Laboratory data

Mg3Si2O5(OH)4 (antigorite) | measured | unit cell a = 5.3 Å, b = 9.2 Å
Ti5Si3 | measured | unit cell a = 7.448 Å, c = 5.114 Å